Q: What piezoelectric coefficient d33 has been measured for Bi0.7Ba0.3Fe0.7Ti0.3O3 (ceramic, sintered at 1000 C for 6 h)?
A: 208 pC/N.

Task: give the experimental result for (PbMg0.3333Nb0.6667O3)0.67(PbTiO3)0.33 (multidomain, poled).
Answer: piezoelectric coefficient d33 2500 pC/N

Task: give the experimental result for Bi0.46Na0.46Ba0.08Ti0.996Hf0.004O3.
Answer: piezoelectric coefficient d33 136 pC/N

Task: give the experimental result for Bi0.425Na0.425Ba0.15Ti0.97Mn0.01Nb0.02O3 (ceramic).
Answer: piezoelectric coefficient d33 110 pC/N

Q: What piezoelectric coefficient d33 has been measured for Ba0.85Ca0.15Ti0.9Zr0.1O3 (ceramic, randomly oriented)?
A: 620 pC/N.

Q: What piezoelectric coefficient d33 has been measured for K0.582Na0.388Li0.03Nb0.8Ta0.2O3 (ceramic, poled, sintered 1120 C 2 h)?
A: 198 pC/N.

Q: What piezoelectric coefficient d33 has been measured for PbMg0.2367Nb0.4733Ti0.29O3 (ceramic)?
A: 650 pC/N.

Q: What piezoelectric coefficient d33 has been measured for K0.4608Na0.4992Bi0.02Ag0.02Nb0.912Sb0.048Zr0.04O3?
A: 475 pC/N.

Task: give the experimental result for Pb(Zn0.3333Nb0.6667)O3 (effective coefficient for the cut, along [001]).
Answer: piezoelectric coefficient d33 1100 pC/N

Task: give the experimental result for Li2SO4(H2O) (monoclinic, unique axis taken as z, 293 K).
Answer: piezoelectric coefficient d33 16.2 pC/N

Q: What piezoelectric coefficient d33 has been measured for PbNb2O6?
A: 100 pC/N.

Task: give the experimental result for K0.5Na0.5NbO3 (film, thin film on substrate).
Answer: piezoelectric coefficient d33 64.5 pC/N